Reported measurements

| compound | unit cell, experimental |
|---|---|
| LaScO3 (orthorhombic) | a = 5.678 Å, b = 5.787 Å, c = 8.098 Å |
| CuTeI (tetragonal) | a = 17.17 Å, c = 4.876 Å |
| Sm13Zn58 (P63mc, powder, Gd13Zn58 type) | a = 14.4 Å, c = 14.07 Å |
| Sr3NiIrO6 (R-3c, K4CdCl6 type) | a = 9.578 Å, c = 11.132 Å |
| GeSe0.95Te0.05 (cubic, 898 K) | a = 5.74 Å |
| LuCo0.34Ge2 (CeNiSi2 type) | a = 4.018 Å, b = 15.54 Å |
| SiC (P63mc, 2H) | a = 3.075 Å, c = 5.048 Å |
| Fe5Ni4S8 | a = 10.093 Å |
| CeO2 | a = 5.402 Å |
| MgBr2(H2O)6 (monoclinic) | a = 10.286 Å, b = 7.331 Å, c = 6.211 Å |
| Nd0.9Na1.3Al23O36.5 (P-6m2) | a = 5.57 Å, c = 22.257 Å |
| CaTiO3 (perovskite (E2_1), indexed as cubic perovskite type) | a = 3.81 Å |
| VO2 (P42/mnm, rutile, metallic phase, above 340 K) | a = 4.555 Å, c = 2.851 Å |
| ThSiO4 (huttonite (monazite group)) | a = 6.8 Å, b = 6.96 Å, c = 6.54 Å |
| CaBa(CO3)2 (alstonite) | a = 4.99 Å, b = 8.77 Å, c = 6.11 Å |
| K7Th6F31 (R-3) | c = 10.49 Å |
| LaPd2Ge (YPd2Si type) | a = 7.711 Å, b = 6.972 Å, c = 5.828 Å |
| MgV2O4 (Fd-3m, magnesiocoulsonite) | a = 8.385 Å |
| Cs2LiBi(NO2)6 | a = 10.96 Å |
| AuCd (β', oP4) | a = 4.76 Å |
| Na2SO4(H2O)10 (mirabilite, 297 K) | a = 11.51 Å, b = 10.38 Å, c = 12.83 Å |
| LiN2H3BH3 (β, 298 K) | a = 10.252 Å, b = 8.479 Å, c = 7.469 Å |
| Er2O2CO3 (I4/mmm) | a = 3.92 Å, c = 12.75 Å |
| Rh2NiSn (298 K) | a = 6.136 Å |